Experimental results

## Mn0.5Zn0.5F2
Measured results
magnetic order: antiferromagnetic

## Ni3(Cr(CN)6)2(H2O)12
Measured results
magnetic order: ferromagnetic

## VSe
Measured results
magnetic order: antiferromagnetic

## CoNi3
Measured results
magnetic order: ferromagnetic

## Yb2V2O7 (Fd-3m, pyrochlore)
Measured results
magnetic order: ferrimagnetic

## Tm (antiphase domain type)
Measured results
magnetic order: ferrimagnetic

## ErBa2Fe3O8 (P4/mmm, G-type, Fe sublattice)
Measured results
magnetic order: antiferromagnetic

## V7O13 (below 43 K, from magnetisation curve)
Measured results
magnetic order: antiferromagnetic

## Rb2FeF5 (2 K)
Measured results
magnetic order: antiferromagnetic

## ZrZn1.9 (weak itinerant ferromagnet, hydrogen-free)
Measured results
magnetic order: ferromagnetic

## CaIrO3 (post-perovskite, quasi-one-dimensional)
Measured results
magnetic order: antiferromagnetic

## GdNiC2
Measured results
magnetic order: antiferromagnetic